Measured properties

Researchers measured Zr (P63/mmc, α, hcp) and found that its unit cell is a = 3.237 Å, c = 5.15 Å.
When Pb8O2Zn(OH)6(S2O3)4 (redmondite, monoclinic) is measured, the unit cell is a = 9.167 Å, b = 10.658 Å, c = 14.062 Å.
When ScGaSi2O7 is measured, the unit cell is a = 6.469 Å, b = 8.268 Å, c = 4.659 Å.
Researchers measured Pd (Fm-3m, fcc, 293 K) and found that its unit cell is a = 3.882 Å.
When Cr2(SO4)3 (R-3, hexagonal) is measured, the unit cell is a = 8.132 Å, c = 21.943 Å.
When La0.2Gd0.8TiO3 (powder, orthorhombic Pbnm, 298 K) is measured, the unit cell is a = 5.45 Å, b = 5.677 Å, c = 7.733 Å.
Researchers measured Li0.493La0.777Ce0.044ScO3 (polycrystal, orthorhombic perovskite, nominal Li0.45La0.78Ce0.05ScO3; axes as printed, c longest (Pbnm-type setting), 298 K) and found that its unit cell is a = 5.681 Å, b = 5.796 Å, c = 8.098 Å.
When FeAs2 (loellingite, marcasite type) is measured, the unit cell is a = 5.3 Å, b = 5.981 Å, c = 2.882 Å.
When Na2SiO3 (orthorhombic) is measured, the unit cell is a = 6.02 Å, b = 10.43 Å, c = 4.81 Å.
Researchers measured Kr (Fm-3m, fcc, solid, below -157.00 C) and found that its unit cell is a = 5.81 Å.
When SmOI (P4/nmm, powder, PbFCl type) is measured, the unit cell is a = 4.008 Å, c = 9.192 Å.
Researchers measured Rb4Sn5P4Se20 (trigonal) and found that its unit cell is a = 7.616 Å, c = 18.69 Å.
When ZrB2 (AlB2 type) is measured, the unit cell is a = 3.15 Å, c = 3.53 Å.
Researchers measured Nb2Al (P42/mnm, FeCr (sigma) type) and found that its unit cell is a = 9.935 Å.
Researchers measured BaHg11 (Pm-3m, BaHg11 type) and found that its unit cell is a = 9.59 Å.
When KNH2BH3 is measured, the unit cell is a = 9.43 Å, b = 8.261 Å, c = 17.34 Å.